{"formula": "Si (double donor, V3(2+), planar configuration, p-type, for trivacancy)", "source": "experimental", "defect level above the valence band [eV]": 0.1}
{"formula": "GaAs (acceptor, Si on As site, for Si)", "source": "experimental", "defect level above the valence band [eV]": 0.03}
{"formula": "Ge (substitutional, single acceptor 0/-, p-type Ge, apparent activation energy, for Ni)", "source": "experimental", "defect level above the valence band [eV]": 0.21}
{"formula": "Si (acceptor, defect configuration uncertain, for Cu)", "source": "experimental", "defect level above the valence band [eV]": 0.24}
{"formula": "Ge (acceptor, for Cu)", "source": "experimental", "defect level above the valence band [eV]": 0.4}
{"formula": "SiC (P63mc, 6H, acceptor, thermal ionisation, for Sc)", "source": "experimental", "defect level above the valence band [eV]": 0.24}
{"formula": "CdTe (Fe2+ level, approximate, for Fe)", "source": "experimental", "defect level above the valence band [eV]": 0.15}
{"formula": "GaP (double acceptor (-/=), for Ni)", "source": "experimental", "defect level above the valence band [eV]": 1.6}